Laboratory data

[experimental] Na2SO4 (thenardite, 298 K): elastic constant C55 = 18 GPa
[experimental] LiCsSO4 (orthorhombic, 298 K): elastic constant C55 = 16 GPa
[experimental] Al2SiO4F2 (topaz): elastic constant C55 = 132 GPa
[experimental] NaNO2 (294 K): elastic constant C55 = 10 GPa
[experimental] SiO2 (coesite, 298 K): elastic constant C55 = 73 GPa
[experimental] Mg1.8Fe0.2SiO4 (olivine, natural San Carlos olivine, 298 K): elastic constant C55 = 77 GPa
[experimental] SbSI (paraelectric (phase I), constant electric displacement, 295 K): elastic constant C55 = 9.2 GPa
[experimental] Mg1.84Fe0.16SiO4 (olivine, 298 K): elastic constant C55 = 81 GPa